{"formula": "PbZn0.2933Nb0.5867Ti0.12O3 (tetragonal perovskite, single-domain, 298 K)", "source": "lab-measured", "piezoelectric coefficient d33 [pC/N]": 541}